composition	reflectance (measured) [%]
FeTe2 (Pnnm, at 700 nm, frohbergite, R1, lower of bireflectance pair)	56